Reported measurements

compound, source, Néel temperature [K]
"Ba2NiReO6 (P3m1, powder, six-layer hexagonal, approximate, magnetic scattering disappears)", experimental, 80
LaCrO3 (approximate), experimental, 280
"Ho3Al5O12 (Ia-3d, garnet)", experimental, 0.95
"MnGa2O4 (Fd-3m, spinel)", experimental, 33